RbTiOAsO4 (at 486.13 nm, greatest principal value, 293 K) | measured | refractive index 1.9643
MgSO4(H2O)7 | measured | refractive index 1.43
BaF2 (at 2000 nm) | measured | refractive index 1.46
Li2S2O6(H2O)2 (at 589 nm, middle principal value, 298 K) | measured | refractive index 1.5602